Reported measurements

Al2O3 (ceramic, 99.5% alumina, 298 to 573 K) | experimental | linear thermal expansion coefficient 7 10⁻⁶/K
Zn (293 K) | experimental | linear thermal expansion coefficient 26.7 10⁻⁶/K
NH4Br (solid, 306.6 K) | experimental | linear thermal expansion coefficient 61.66 10⁻⁶/K
AlN (P63mc, wurtzite, 298 to 1623 K) | experimental | linear thermal expansion coefficient 6.04 10⁻⁶/K
SiO2 (amorphous, film, PECVD, approximate) | experimental | linear thermal expansion coefficient 2.3 10⁻⁶/K
Pu (α, simple monoclinic, 294 to 377 K) | experimental | linear thermal expansion coefficient 54 10⁻⁶/K
Ir (polycrystal, 273 to 1273 K) | experimental | linear thermal expansion coefficient 7.9 10⁻⁶/K
Zr5Si3 (approximate, read from graph, 473 to 1273 K) | experimental | linear thermal expansion coefficient 7.2 10⁻⁶/K
UO2 (ceramic, not stated whether mean up to T, 773 K) | experimental | linear thermal expansion coefficient 9.3 10⁻⁶/K
Pu (γ, within the phase's stability range) | experimental | linear thermal expansion coefficient 35 10⁻⁶/K
Ti3SiC2 (mean) | experimental | linear thermal expansion coefficient 9.1 10⁻⁶/K
Tb (P63/mmc, hcp, along c) | experimental | linear thermal expansion coefficient 17.9 10⁻⁶/K
ZrO2 (tetragonal, 273 to 1273 K) | experimental | linear thermal expansion coefficient 10.5 10⁻⁶/K
Au (electroformed pure gold) | experimental | linear thermal expansion coefficient 15.2 10⁻⁶/K
Pd (100 K) | experimental | linear thermal expansion coefficient 8.5 10⁻⁶/K
LiH (polycrystal, mean, pressed rods, 300 to 366 K) | experimental | linear thermal expansion coefficient 31.5 10⁻⁶/K
Si3N4 (ceramic, HIPed, with Mg, Fe, Al, W additives or impurities) | experimental | linear thermal expansion coefficient 3.5 10⁻⁶/K
NiO (573 to 1073 K) | experimental | linear thermal expansion coefficient 14 10⁻⁶/K
BN (film) | experimental | linear thermal expansion coefficient 1 10⁻⁶/K
Al (273 to 673 K) | experimental | linear thermal expansion coefficient 26.5 10⁻⁶/K
Sn (in the basal plane, 12 K) | experimental | linear thermal expansion coefficient -0.12 10⁻⁶/K
Cu (commercial purity, oxygen-bearing, 293 to 473 K) | experimental | linear thermal expansion coefficient 17.28 10⁻⁶/K
U (α, along c, 293 K) | experimental | linear thermal expansion coefficient 19 10⁻⁶/K
Th (273 to 373 K) | experimental | linear thermal expansion coefficient 11.2 10⁻⁶/K
LaCoO3 (perovskite, approximate average) | experimental | linear thermal expansion coefficient 20 10⁻⁶/K
TlCl0.7Br0.3 (KRS-6, nominal composition, 298 K) | experimental | linear thermal expansion coefficient 50 10⁻⁶/K
TaN (along c, 93 to 300 K) | experimental | linear thermal expansion coefficient 3.05 10⁻⁶/K
Si (Fd-3m, diamond structure, approximate, nearly constant above this temperature, 1200 K) | experimental | linear thermal expansion coefficient 4.4 10⁻⁶/K
Al (polycrystal, cast, 99.7% Al, 293 to 573 K) | experimental | linear thermal expansion coefficient 25.6 10⁻⁶/K
BN (pyrolytic, deposited at 1600 C, parallel to deposition surface, along a, 273 to 1348 K) | experimental | linear thermal expansion coefficient 0.4 10⁻⁶/K
La (500 K) | experimental | linear thermal expansion coefficient 6.5 10⁻⁶/K
SiO2 (amorphous, fused silica, fibre) | experimental | linear thermal expansion coefficient 0.54 10⁻⁶/K